{"formula": "KI (Fm-3m, rock salt, isothermal, 300 K)", "source": "lab-measured", "pressure derivative of the bulk modulus": 6.27}